Values from experiment

Q: What heat of adsorption has been measured for Pd ((111) face, low coverage, per adsorbed atom, for O)?
A: 87 kcal/mol.

Task: give the experimental result for Ni (film, initial heat, evaporated film, for C2H2).
Answer: heat of adsorption 67 kcal/mol